{"formula": "MgAl2O4 (ceramic, spinel)", "source": "experimental", "linear thermal expansion coefficient [10⁻⁶/K]": 6.6}
{"formula": "SrZrO3 (perovskite, along c, 293 to 973 K)", "source": "experimental", "linear thermal expansion coefficient [10⁻⁶/K]": 9.7}
{"formula": "WC (along a)", "source": "experimental", "linear thermal expansion coefficient [10⁻⁶/K]": 3.84}
{"formula": "CaZr4P6O24 (ceramic, undried, sintered twice at 1773 K, 293 to 1073 K)", "source": "experimental", "linear thermal expansion coefficient [10⁻⁶/K]": -1.55}
{"formula": "Al (100 K)", "source": "experimental", "linear thermal expansion coefficient [10⁻⁶/K]": 12.3}
{"formula": "Ta2Be17 (mean, 80-1200 F, 300 to 922 K)", "source": "experimental", "linear thermal expansion coefficient [10⁻⁶/K]": 12.8}
{"formula": "MgO (ceramic, mean)", "source": "experimental", "linear thermal expansion coefficient [10⁻⁶/K]": 14}
{"formula": "Mo (293 to 1255 K)", "source": "experimental", "linear thermal expansion coefficient [10⁻⁶/K]": 5.8}
{"formula": "VC0.46 (hexagonal, 298 to 1273 K)", "source": "experimental", "linear thermal expansion coefficient [10⁻⁶/K]": 5.92}
{"formula": "Ti (P63/mmc, hexagonal)", "source": "experimental", "linear thermal expansion coefficient [10⁻⁶/K]": 8.5}
{"formula": "Si (Fd-3m, diamond, 300 to 800 K)", "source": "experimental", "linear thermal expansion coefficient [10⁻⁶/K]": 3.3}
{"formula": "HgS (cinnabar, in the basal plane, 313 K)", "source": "experimental", "linear thermal expansion coefficient [10⁻⁶/K]": 17.9}
{"formula": "Y3Al5O12 (garnet, average value)", "source": "experimental", "linear thermal expansion coefficient [10⁻⁶/K]": 7.9}
{"formula": "TaC0.984 (γ, 298 to 978 K)", "source": "experimental", "linear thermal expansion coefficient [10⁻⁶/K]": 6.52}
{"formula": "BaGdCoCuO6 (double perovskite, oxygen-deficient (O6-delta), low-temperature range, 373 to 623 K)", "source": "experimental", "linear thermal expansion coefficient [10⁻⁶/K]": 14}
{"formula": "MgO (ceramic, not stated whether mean up to T, 1273 K)", "source": "experimental", "linear thermal expansion coefficient [10⁻⁶/K]": 14.2}